Reported measurements

Experiment gives I2 (orthorhombic, along c, 300 K) a static permittivity of 40.

Experiment gives Al2O3 (sapphire, at 1 MHz, along c) a static permittivity of 11.5.